composition & method & unit cell \\
\hline
SrBAsO5 & experiment & a = 7.055 Å \\
Nb0.9Ti0.1 (polycrystal, bcc, cold-worked wire) & experiment & a = 3.3 Å \\
Mg (powder, 291 K) & experiment & a = 3.208 Å \\
Al68Cu7Fe17Si8 (Im-3, powder, 1/1-1/1-1/1 approximant) & experiment & a = 12.48 Å \\
Cr7C3 (hexagonal, reaction layer in SiC/Cr diffusion bond) & experiment & a = 13.976 Å, c = 4.54 Å \\
Sr8YGe2Bi7Se24 (orthorhombic) & experiment & a = 12.835 Å, b = 29.068 Å, c = 12.848 Å \\
Mg (P63/mmc, hcp, 99.987% Mg) & experiment & a = 3.209 Å, c = 5.211 Å \\
In4.64Ho3.36S12 (In5Tb3S12 type) & experiment & a = 10.947 Å, b = 3.873 Å, c = 21.178 Å \\
NbGe2 (hexagonal) & experiment & a = 4.966 Å, c = 6.781 Å \\
Ar (Fm-3m, fcc) & experiment & a = 5.32 Å \\
Co21Zr2B6 (Fm-3m, Cr23C6 type (tau)) & experiment & a = 10.597 Å \\
WFe2 (P63/mmc, C14) & experiment & a = 4.737 Å, c = 7.694 Å \\
Mg2SiO4 (β) & experiment & a = 5.698 Å, b = 11.438 Å, c = 8.257 Å \\
Ti2S3 (P63mc, 4-layer hexagonal) & experiment & a = 3.426 Å, c = 11.433 Å \\
Si (P63/mmc, film, Si-IV (2H, hexagonal diamond, lonsdaleite), epitaxial on wurtzite GaP) & experiment & c = 6.34 Å \\
YB12 (Fm-3m, UB12 type) & experiment & a = 7.503 Å \\